Experimental results

formula & method & activation energy of diffusion [eV] \\
\hline
Pt (for Au) & experiment & 2.6118 \\
Ta (for H, 273 to 673 K) & experiment & 0.14 \\
Cu (for Zn) & experiment & 1.98 \\
Ag (impurity diffusion, for Zn) & experiment & 1.8 \\
Ge (surface P above 1e19 cm-3, refit of measured data, for P, 873 to 1183 K) & experiment & 2.53 \\
ZnO (atomic deuterium, plasma-exposed bulk ZnO, for D) & experiment & 0.17 \\
CoCr2O4 (Fd-3m, spinel, 60Co tracer, for Co) & experiment & 2.22 \\
Zr0.85Ca0.15O1.85 (for O) & experiment & 1.22 \\
Tl (β, self-diffusion, for Tl) & experiment & 0.86729 \\
Fe (Armco iron, 0.02-0.09 wt% C, for C, 1073 to 1373 K) & experiment & 1.2446 \\
Si (for C, 1323 to 1673 K) & experiment & 3.2 \\
SiO2 (amorphous, for Ni) & experiment & 1.61 \\